Reported measurements

## Mn3.66Cr0.34N0.915 (powder, perovskite type)
Lab-measured results
unit cell: a = 3.857 Å

## Na0.3CrS2(H2O) (schöllhornite)
Lab-measured results
unit cell: a = 3.32 Å, c = 26.6 Å

## ZrB2 (hexagonal)
Lab-measured results
unit cell: c = 3.533 Å

## CeCu2Si2 (I4/mmm, polycrystal, ThCr2Si2 type, annealed sample, <200 ppm Fe)
Lab-measured results
unit cell: a = 4.102 Å, c = 9.925 Å